Measured properties

Experiments find that MnBi (P63/mmc, NiAs type, low-temperature phase, 298 K) has a magnetic anisotropy constant of 1.2 MJ/m³. Experiment gives Gd2Fe14B (P42/mnm, 300 K) a magnetic anisotropy constant of 1 MJ/m³. Experiment gives BaFe12O19 (magnetoplumbite, uniaxial K1, easy axis c) a magnetic anisotropy constant of 0.32 MJ/m³. Experiments find that FePt (face-centered tetragonal) has a magnetic anisotropy constant of 7 MJ/m³.